Experimental results

According to lab measurements, KI (optical-frequency field of CO2 laser, not d.c.) has a breakdown field of 0.72 MV/cm.
According to lab measurements, Ta2O5 (film, anodic 2200 A film, evaporated Sb counterelectrode, onset of current increase) has a breakdown field of 3.4 MV/cm.
According to lab measurements, SiO2 (amorphous, film, 27 nm thermal gate oxide in MOS structure, shielded CF4/Ar plasma-jet-cleaned Si, averaged) has a breakdown field of 9.2 MV/cm.
According to lab measurements, Al2O3 (ceramic, 99.9% pure alumina ceramic) has a breakdown field of 0.134 MV/cm.
In the laboratory, C (Fd-3m, diamond, 300 K) shows a breakdown field of 7.3 MV/cm.
According to lab measurements, Al2O3 (film, PE-ALD film on bare 4H-SiC, 298 K) has a breakdown field of 5.7 MV/cm.
According to lab measurements, SiN1.21 (film, 7 nm in situ MOCVD film on AlN/GaN, approximate) has a breakdown field of 5.7 MV/cm.
According to lab measurements, AlN has a breakdown field of 2 MV/cm.
In the laboratory, Al2O3 (ceramic, 96% purity) shows a breakdown field of 0.083 MV/cm.
According to lab measurements, Y2BaCuO5 (film, 1000 A layer on YBa2Cu3O7-d, after annealing) has a breakdown field of 0.25 MV/cm.
In the laboratory, KF (average of several sources, depends on thickness and test geometry, 298 K) shows a breakdown field of 1.9 MV/cm.
According to lab measurements, BN (P63/mmc, hexagonal, approximate, along c) has a breakdown field of 12 MV/cm.
According to lab measurements, BeO (ceramic, 99.5% purity substrate) has a breakdown field of 0.095 MV/cm.
According to lab measurements, TiO2 (ceramic, capacitor ceramic) has a breakdown field of 0.27 MV/cm.
According to lab measurements, NaF (average of several sources, depends on thickness and test geometry, 298 K) has a breakdown field of 2.4 MV/cm.
In the laboratory, Al2O3 (film) shows a breakdown field of 7.2 MV/cm.